Reported measurements

formula & method & Debye temperature [K] \\
\hline
NbNi2Al (Fm-3m, Heusler) & experiment & 300 \\
VO1.990 (from heat capacity at 50-100 K, calorimetric) & experiment & 890 \\
As2O3 (determined at T near half the Debye temperature, calorimetric) & experiment & 140 \\
GdPd (Cmcm, polycrystal, CrB type, Debye plus linear term fitted above Curie point, calorimetric) & experiment & 185 \\
Tl (moderate-temperature value) & experiment & 96 \\
Zn (from specific heat at very low temperatures, calorimetric) & experiment & 310 \\
Mg (fitted to heat capacity near half the Dulong-Petit value, calorimetric) & experiment & 318 \\
Cr2O3 (calorimetric) & experiment & 600 \\
Dy (elastic) & experiment & 173 \\
Se (hexagonal, low-temperature value) & experiment & 150 \\
RbCl & experiment & 165 \\
V (calorimetric) & experiment & 360 \\
Pb (from specific heat at very low temperatures, calorimetric) & experiment & 108 \\
Ar (solid, limit as T approaches 0 K) & experiment & 93 \\
EuS (calorimetric) & experiment & 208 \\
Ag (elastic, 4 K) & experiment & 216 \\
Cr (low-temperature value) & experiment & 630 \\
H2 (hex) & experiment & 110 \\
Zr (from data near half the Debye temperature, calorimetric) & experiment & 240 \\
Sm0.75Y0.25S (Fm-3m, NaCl structure, from measured elastic constants, elastic) & experiment & 307 \\
Rb (from heat capacity near T = half theta, calorimetric) & experiment & 60 \\
Pt (fitted from about one third of Debye temperature up to it, resistivity) & experiment & 240 \\
Ba8Al4Ge42 (resistivity) & experiment & 380 \\
Hf (calorimetric, 14.3 K) & experiment & 218 \\
Cs (low-temperature value, T < theta/100, calorimetric) & experiment & 39 \\
U (approximate value) & experiment & 160 \\
CaO (Fm-3m, rock salt, Hill average from single-crystal constants, elastic, 298 K) & experiment & 673 \\
Zr (from specific heat at T near half the Debye temperature, calorimetric) & experiment & 240 \\
NaCl (limit as T approaches 0 K) & experiment & 321 \\
Mn (cubic, mean value) & experiment & 400 \\
Tl (measured at about half the Debye temperature) & experiment & 78.5 \\
Ba8Ge43 (clathrate, calorimetric) & experiment & 225 \\